Q: What density has been measured for Ge2Bi2Te5 (cubic, metastable phase, calculated from lattice parameter, 87 K)?
A: 6.98 g/cm³.

Q: What density has been measured for BN (hexagonal, theoretical density from lattice constants)?
A: 2.27 g/cm³.

Task: give the experimental result for PbTiO3 (tetragonal, 293 K).
Answer: density 7.95 g/cm³

Task: give the experimental result for TaC.
Answer: density 14.49 g/cm³

Task: give the experimental result for Mn (β, quenched sample, 298 K).
Answer: density 7.243 g/cm³

Q: What density has been measured for ZnAl2O4?
A: 4.5 g/cm³.

Task: give the experimental result for SiO2 (fibrous silica-W, 298 K).
Answer: density 1.97 g/cm³

Q: What density has been measured for KFe2S3 (Cmcm, rasvumite, measured specific gravity)?
A: 3.1 g/cm³.

Q: What density has been measured for Pb (298 K)?
A: 11.48 g/cm³.

Q: What density has been measured for CoTe2 (Pnnm, marcasite, from X-ray cell)?
A: 8 g/cm³.

Task: give the experimental result for Ge (grey-white).
Answer: density 5.3 g/cm³

Task: give the experimental result for NaAlSi2O6 (C2/c, jadeite, calculated from X-ray cell).
Answer: density 3.33 g/cm³